Laboratory data

CsGaSnS4 (β, cubic) | measured | unit cell a = 13.379 Å
InFeZnO4 (R-3m, (1,1)-type) | measured | unit cell c = 26.09 Å
Mn3(PO4)2(H2O)7 (switzerite) | measured | unit cell a = 8.528 Å, b = 13.166 Å, c = 11.812 Å
AgMo6Se8 (R-3, rhombohedral, hexagonal axes) | measured | unit cell a = 9.65 Å, c = 11.3 Å
Cd3Hg | measured | unit cell a = 16.56 Å, c = 12.11 Å
Yb0.95Fe4Sb12 (Im-3, filled skutterudite) | measured | unit cell a = 9.159 Å
Na2Pt(CN)4(H2O)3 (triclinic cell) | measured | unit cell a = 15.444 Å, b = 9.082 Å, c = 7.35 Å
Bi6Pb4S9Se4 (weibullite) | measured | unit cell a = 18.07 Å, b = 4.05 Å, c = 17.57 Å
CaFe4Sb12 (Im-3, skutterudite) | measured | unit cell a = 9.171 Å
Na2HPO4(H2O)7 (P21/n setting with c > a) | measured | unit cell a = 9.258 Å, b = 11.007 Å, c = 10.437 Å
Fe (Fm-3m, γ, fcc) | measured | unit cell a = 3.66 Å
Pb3Sb2S6 (orthorhombic) | measured | unit cell b = 23.68 Å
La1.75Sr0.25CuO3.935 (powder, tetragonal oxygen-deficient K2NiF4 type) | measured | unit cell a = 3.775 Å, c = 13.247 Å
Ru2Ge3 (P-4c2, Ru2Sn3 type, high-temperature, 1073 K) | measured | unit cell a = 5.739 Å, c = 9.952 Å
Ba(Er0.5Re0.5)O3 (Fm-3m, (NH4)3FeF6 type ordered perovskite) | measured | unit cell a = 8.354 Å
Ni10P3Sn (powder, T1, Ni10P3Sn type) | measured | unit cell a = 7.672 Å
Eu(OH)2Cl (1s monoclinic) | measured | unit cell b = 3.79 Å
LaSi2 (I41/amd, Cc type (ThSi2)) | measured | unit cell a = 4.27 Å, c = 13.72 Å
PF5 (P63/mmc, hexagonal, frozen solid) | measured | unit cell a = 5.563 Å, c = 6.176 Å
Bi0.95Eu0.05FeO3 (R3c, film, rhombohedral R3c, nominal composition, coexists with tetragonal phase) | measured | unit cell a = 5.58 Å, c = 13.65 Å
NaNb6O15F (orthorhombic) | measured | unit cell a = 3.949 Å, b = 10.192 Å, c = 14.721 Å
Pr2(SO4)3(H2O)5 (monoclinic) | measured | unit cell a = 13.7 Å, b = 9.5 Å, c = 10.3 Å
Sb2(HPO3)3 (triclinic) | measured | unit cell a = 9.182 Å, b = 8.353 Å, c = 7.22 Å
Al2O3 (α) | measured | unit cell a = 4.74 Å, c = 12.96 Å
Hg3Th (P63/mmc, Ni3Sn type) | measured | unit cell a = 6.716 Å, c = 4.902 Å
UOs2Al10 (YbFe2Al10 type) | measured | unit cell a = 9.056 Å, b = 10.263 Å, c = 9.138 Å
BaEu2Mn2O7 (P42/mnm, tetragonal) | measured | unit cell a = 5.52 Å, c = 20.15 Å
BaGa2GeSe6 (trigonal) | measured | unit cell a = 10.044 Å
UO4(H2O)2 (metastudtite) | measured | unit cell a = 6.51 Å, b = 8.78 Å, c = 4.21 Å
La12Ga4Sb23 (orthorhombic, Pr12Ga4Sb23 type) | measured | unit cell a = 4.344 Å, b = 19.75 Å, c = 26.86 Å
TiSi2 (Si2Ti type) | measured | unit cell a = 8.25 Å, b = 4.78 Å, c = 8.54 Å
Na7Np6F31 (R-3) | measured | unit cell a = 14.6 Å